Values from experiment

According to lab measurements, CuYbPbSe3 (orthorhombic) has a unit cell of c = 13.41 Å.
According to lab measurements, OsGe2 has a unit cell of a = 8.99 Å, b = 3.09 Å, c = 7.69 Å.
In the laboratory, Ti0.6Nb0.4C shows a unit cell of a = 4.37 Å.
According to lab measurements, Rb2NiF6 (cubic) has a unit cell of a = 8.44 Å.
In the laboratory, BaU6O19(H2O)11 (billietite) shows a unit cell of a = 7.14 Å, b = 12.08 Å.
In the laboratory, Li2ZrF6 (hexagonal) shows a unit cell of a = 4.98 Å, c = 4.66 Å.
In the laboratory, Ce1.22Ge4Sc3 (defect Ce2Sc3Si4 type) shows a unit cell of a = 7.19 Å, b = 13.99 Å, c = 7.42 Å.
According to lab measurements, PbTiO3 (P4mm, tetragonal perovskite, 298 K) has a unit cell of a = 3.9 Å, c = 4.16 Å.